Measured properties

By experiment, one obtains for Cu (293 K) a longitudinal speed of sound of 4.76 km/s.

Measurements on Na0.76Ca0.24Al1.24Si2.76O8 (plagioclase, along [100]) yield a longitudinal speed of sound of 5.62 km/s.

By experiment, one obtains for Mn2SiO4 (isotropic average, from elastic constants, 700 K) a longitudinal speed of sound of 6.79 km/s.

By experiment, one obtains for KCl (isotropic average from single-crystal constants, 650 K) a longitudinal speed of sound of 3.64 km/s.

By experiment, one obtains for NaAlSi3O8 (albite) a longitudinal speed of sound of 6.02 km/s.

By experiment, one obtains for NaCl (Fm-3m, halite) a longitudinal speed of sound of 4.6 km/s.

By experiment, one obtains for Hg2Cl2 (tetragonal, isotropic Hill average from single-crystal constants, 298 K) a longitudinal speed of sound of 2.046 km/s.

Measurements on Pt (plate (bulk) velocity) yield a longitudinal speed of sound of 3.96 km/s.